Experimental results

compound	linear thermal expansion coefficient (experimental) [10⁻⁶/K]
CaMoO4 (I41/a, scheelite, along c, 298 to 623 K)	16.17
ZrO2 (monoclinic, along a, 300 to 1032 K)	6.8
CaS (Fm-3m, NaCl structure, 298 K)	11.4
BaSi2 (963 to 1363 K)	8.6
Ta0.901W0.099 (well-annealed alloy, provisional values, 800 K)	6.8
Si3N4 (ceramic, commercial hot-pressed, nil porosity, 1723 K)	5.2
La0.9Sr0.1Co0.2Fe0.8O3 (oxygen-nonstoichiometric (3-delta), 573 to 1173 K)	16
TiO2 (tetragonal, along a)	6.86
(Fe0.91Mn0.09)3C (polycrystal, cementite, mean from 293 K to Curie temperature, along b, 293 K)	7
LiAlSiO4 (ceramic, β-eucryptite, sample Li5-1, 298 to 473 K)	-6.11
LiTaO3 (R3c, congruent composition, along c, 300 K)	4.2
TiC	7.2
BaSnB2O6 (ceramic, commercial low-temperature co-fired ceramic)	5.4
Al2O3 (ceramic, 99.8% Al2O3, bulk density 3.96 g/cm3, 293 to 673 K)	7.5
Mg2Al4Si4.55Ge0.45O18 (hexagonal cordierite (indialite structure), average over axes, (2a+c)/3, 298 to 1083 K)	1.59
CaF2 (Fm-3m, fluorite, nominal 20-1000 C mean, from bond distances, 293 to 1273 K)	21
Ni0.780Cr0.220 (293 to 373 K)	13
YAlO3 (doped with 1 at.% Nd, along c, 298 K)	10.8
Al2O3 (ceramic, 100 K)	0.6
GaSe (300 K)	10.8
Dy (along c, 800 K)	23.5
Be12Ta (provisional recommended values, ±10%, 700 K)	13.7
GdTa3O9 (1273 K)	5
Au0.525Cd0.475 (β' (orthorhombic), along normal to (111), 293 to 318 K)	99
Cd (along a, 500 K)	36.7
Si3N4 (β)	3.6
Au (electrodeposited, 298 K)	14.3
TiO2 (ceramic)	5.7
TiO2 (along c, 299 to 1383 K)	10.8
Gd (polycrystal, α, 373 K)	9.4
SiC (beta, CVD material, 298 K)	2.2
Bi2Te3 (along c, 300 K)	21.3